Re (close-packed hexagonal, Richardson constant 0.52 MA/m2K2) by measurement -> work function 4.8 eV
Sn by measurement -> work function 4.3 eV
Ca by measurement -> work function 2.7 eV
ZnO ((000-1) face, O-terminated, low temperature, flat band) by measurement -> work function 4.3 eV
K (mean of literature values) by measurement -> work function 2.1 eV
Ir (polycrystal, from Richardson plot) by measurement -> work function 5.3 eV
Er by measurement -> work function 3.3 eV
Rh by measurement -> work function 4.7 eV
La (polycrystal, preferred literature value) by measurement -> work function 3.4 eV
V2O5 (film, polycrystalline thin film) by measurement -> work function 7 eV
Li by measurement -> work function 2.7 eV
CrB (298 K) by measurement -> work function 3 eV
Ga (polycrystal, 273 K) by measurement -> work function 4.3 eV
Sr by measurement -> work function 2.6 eV
Ni (film, polycrystalline film deposited at 77 K, sintered at 370 K) by measurement -> work function 5.1 eV
V by measurement -> work function 4.3 eV